Laboratory data

## Y3Al5O12 (garnet, Nd-doped)
Measured results
melting point: 1970 °C